Measured properties

compound, source, Young's modulus [GPa]
"Cr (whisker, along whisker axis)", lab-measured, 241
"Ba(Mg0.33Ta0.67)O3 (ceramic, minor BaTa2O6 and Ba4Ta2O9 secondary phases)", lab-measured, 186
Ag, lab-measured, 74
"ZnO (ceramic, 0.5% porosity, 298 K)", lab-measured, 119